## Rh2O3 (R-3c, I, corundum, 298 K)
Experimental results
unit cell: a = 5.127 Å